Th2Co17 (R-3m, Th2Zn17 type, 0 K) by measurement -> saturation moment per atom 1.27 μB
BaFe11.4Ti0.6O19 (P63/mmc, polycrystal, magnetoplumbite (M type), oriented polycrystal, along the orientation direction, 0 K) by measurement -> saturation moment per atom 0.531 μB
Co2TiAl (5 K) by measurement -> saturation moment per atom 0.188 μB
Mn2Sb (tetragonal Fe2As type, per Mn atom, at 0 K) by measurement -> saturation moment per atom 0.94 μB
Co0.9Zn0.1Fe2O4 (spinel) by measurement -> saturation moment per atom 0.557 μB
MnFe0.5Cr1.5O4 (Fd-3m, spinel) by measurement -> saturation moment per atom 0.114 μB
Fe0.01Pt0.99 (disordered fcc, approximate, per Fe atom, low temperature) by measurement -> saturation moment per atom 0.05 μB
Fe16N2 (film) by measurement -> saturation moment per atom 2.49 μB
Co (P63/mmc, hcp, ground state, T = 0) by measurement -> saturation moment per atom 1.715 μB
Ni2MnSb (L21, spontaneous magnetisation at 4.2 or 5 K) by measurement -> saturation moment per atom 0.88 μB
HoFe10V2 (I4/mmm, ThMn12 type, 4.2 K) by measurement -> saturation moment per atom 0.488 μB
Fe0.63Ge0.37 (amorphous, film, approximate, stated for Fe fraction 0.60-0.66) by measurement -> saturation moment per atom 1.32 μB